Experimental results

Researchers measured CuInSe2 (n-type, maximum versus temperature, Hall, 138 K) and found that its electron mobility is 1549 cm²/(V s).
When SnO2 (P42/mnm, rutile, highest reported, undoped) is measured, the electron mobility is 240 cm²/(V s).
When CdS (approximate, Hall, 290 K) is measured, the electron mobility is 250 cm²/(V s).
When SiC (P63mc, 4H, n-type, N-doped 6e16 cm-3, 298 K) is measured, the electron mobility is 700 cm²/(V s).
Researchers measured GaAs (film, 1e+14 carriers per cm³, undoped, OMVPE grown, Hall, 77 K) and found that its electron mobility is 38000 cm²/(V s).
Researchers measured InAs (F-43m, 1e+19 carriers per cm³, zincblende, approximate, doping about 1e19 cm-3, 77 K) and found that its electron mobility is 20000 cm²/(V s).
When MnO2 (P42/mnm, 4e+19 carriers per cm³, rutile (β, pyrolusite)) is measured, the electron mobility is 1 cm²/(V s).
Researchers measured HgTe (F-43m, sphalerite) and found that its electron mobility is 22000 cm²/(V s).